Reported measurements

Experiment gives In0.06Ga0.94As (direct, strain relieved, E(0) from fit to temperature dependence, photoreflectance, 0 K) a band gap of 1.4 eV.
Experiments find that TiO2 (P42/mnm, rutile, slightly oxygen-deficient, 300 K) has a band gap of 3.0 eV.
Experiment gives ZnO (P63mc, wurtzite, direct, 1.6 K) a band gap of 3.4 eV.
Experiments find that GaAs (nominal value for p+ laser region, 300 K) has a band gap of 1.4 eV.
Experiment gives PbSe (Fm-3m, NaCl type, 300 K) a band gap of 0.3 eV.
Experiments find that Dy2O3 has a band gap of 4.8 eV.
Experiment gives CuInSe2 (direct) a band gap of 1.0 eV.
Experiment gives KI (from Wannier series limit, n=1 and 2 lines, optical exciton series) a band gap of 6.3 eV.
Experiments find that MnTe has a band gap of 1.3 eV.
Experiments find that S has a band gap of 3.6 eV.
Experiments find that InP (cubic, direct, 4.2 K) has a band gap of 1.4 eV.
Experiment gives Bi2O2(BO2(OH)) a band gap of 2.9 eV.
Experiment gives Te (0 K) a band gap of 0.3 eV.
Experiment gives SiC (F-43m, 3C, indirect, wavelength modulated absorption, 2 K) a band gap of 2.4 eV.
Experiments find that Si (amorphous, film, mobility gap of hydrogenated a-Si:H, sum of electron and hole barriers, internal photoemission) has a band gap of 1.7 eV.
Experiments find that Si has a band gap of 1.2 eV.
Experiment gives CdS (film, hexagonal, evaporated film, Faraday rotation, 300 K) a band gap of 2.5 eV.
Experiment gives Ga0.468In0.532As (film, direct, lattice matched to InP, 0 K value, 0 K) a band gap of 0.8 eV.
Experiment gives ZnTe (0 K) a band gap of 2.4 eV.
Experiment gives Al2O3 (γ) a band gap of 8.7 eV.
Experiments find that CaTiO3 has a band gap of 4.0 eV.
Experiments find that CuCl (F-43m, zincblende, direct, 4.2 K) has a band gap of 3.4 eV.
Experiments find that CdTe (cubic) has a band gap of 1.6 eV.
Experiment gives SiC (β (cubic, 3C)) a band gap of 2.3 eV.